Reported measurements

composition, source, refractive index
"HgGa2S4 (at 650 nm, along c)", measured, 2.5264
"Be(AlO2)2 (at 589 nm, least principal value)", measured, 1.744
GaAs (at 1060 nm), measured, 3.4851
"FeTa2O6 (at 671 nm, tapiolite, natural mineral, Li light, in the basal plane)", measured, 2.27
"AgCl (Fm-3m, at 589 nm, chlorargyrite)", measured, 2.071
"SiO2 (amorphous, film, at 633 nm, ECR-CVD film, as-deposited)", measured, 1.454
"CaAl12O19 (at 589 nm, along c)", measured, 1.75
"SiO2 (at 589 nm, quartz, synthetic crystal, least principal value)", measured, 1.544
"BeAl2O4 (Pnma, at 589 nm, chrysoberyl, Cr-doped, middle principal value)", measured, 1.748
"NaCa3(UO2)(CO3)3(SO4)F(H2O)10 (at 589 nm, middle principal value)", measured, 1.542
"SiC (at 400 nm, hexagonal, in the basal plane, 293 K)", measured, 2.765
"KTiMn2Fe2(PO4)4(OH)3(H2O)15 (at 589 nm, matveevite, least principal value)", measured, 1.574
"MgAlBO4 (at 589 nm, sinhalite, greatest principal value)", measured, 1.707
"CaAl2O4 (P21/c, at 589 nm, monoclinic, middle principal value)", measured, 1.654
"MnFe4(PO4)3(OH)5 (Cmcm, at 589 nm, frondelite, natural crystal, Sapucaia, middle principal value)", measured, 1.88
"Fe4(AsO4)2O3 (P-1, at 589 nm, angelellite, natural mineral with some Sb, middle principal value)", measured, 2.2